Reported measurements

Measurements on CdSe (vacuum cleaved, with Pt, 300 K) yield a Schottky barrier for electrons of 0.37 eV.
By experiment, one obtains for CdS (n-type, chemically treated surface, with Cu) a Schottky barrier for electrons of 0.5 eV.
By experiment, one obtains for GaAs (film, 1e+16 carriers per cm³, MOCVD-grown GaAs, metal deposited in UHV, with Tm) a Schottky barrier for electrons of 0.72 eV.
Measurements on Si (n-type, with Al, 300 K) yield a Schottky barrier for electrons of 0.68 eV.
By experiment, one obtains for Si ((111) face, flat-band barrier, vacuum-cleaved surface, with Pt) a Schottky barrier for electrons of 0.82 eV.
By experiment, one obtains for SiC (exfoliated graphene contact, hexagonal SiC, with C) a Schottky barrier for electrons of 0.85 eV.
By experiment, one obtains for Si (n-type, with Al) a Schottky barrier for electrons of 0.74 eV.
Measurements on GaAs ((100) face, thin native oxide at interface, with Pd) yield a Schottky barrier for electrons of 0.84 eV.
Measurements on GaN (n-type, ion sputtered and annealed, with Ti) yield a Schottky barrier for electrons of 1.4 eV.
By experiment, one obtains for GaAs (n-type, CE surface, with Au, 300 K) a Schottky barrier for electrons of 0.86 eV.
Measurements on GaP ((100) face, 2.6e+17 carriers per cm³, 20-45 A Pd interlayer under Au, chemically deposited, with Pd, 300 K) yield a Schottky barrier for electrons of 1.4 eV.
Measurements on CdTe (n-type, clean surface, approximate; one of two values found, with Au) yield a Schottky barrier for electrons of 0.9 eV.
By experiment, one obtains for Si ((111) face, n-type, vacuum-cleaved surface, with Al) a Schottky barrier for electrons of 0.76 eV.
By experiment, one obtains for Si (n-type Si, with CoSi2) a Schottky barrier for electrons of 0.67 eV.
Measurements on Si ((111) face, zero-bias barrier, vacuum-cleaved surface, with Fe) yield a Schottky barrier for electrons of 0.63 eV.
Measurements on MoS2 (monolayer, back-gated transistor contact, with Au) yield a Schottky barrier for electrons of 0.6 eV.